In the laboratory, Ni8Hg3S9 (donharrisite) shows a monoclinic angle β of 97.43 °.

According to lab measurements, Ba6Er2Al4O15 (monoclinic) has a monoclinic angle β of 91.3 °.

In the laboratory, CsCrF4(H2O)2 (I2/a setting, 298 K) shows a monoclinic angle β of 104.4 °.

According to lab measurements, Mn2P2O7(H2O)2 has a monoclinic angle β of 95.2 °.

According to lab measurements, InTeCl (InTeCl type) has a monoclinic angle β of 92.1 °.

In the laboratory, Tl2CO3 (monoclinic) shows a monoclinic angle β of 122.35 °.

According to lab measurements, WO3 (monoclinic) has a monoclinic angle β of 90.91 °.

In the laboratory, CaZnSiO3(OH)2 (clinohedrite) shows a monoclinic angle β of 104 °.

In the laboratory, CrPO4(H2O)6 (monoclinic) shows a monoclinic angle β of 99.42 °.

In the laboratory, Na3Mn4AlSi8O22(OH)2 (kozulite, 298 K) shows a monoclinic angle β of 104.6 °.

In the laboratory, Ca10(SiO4)3(SO4)3(OH)2 (hydroxylellestadite, natural mineral, slightly off ideal composition) shows a monoclinic angle β of 119.53 °.

In the laboratory, Pr3Fe27.5Ti1.5 (Nd3(Fe,Ti)29 type) shows a monoclinic angle β of 97.1 °.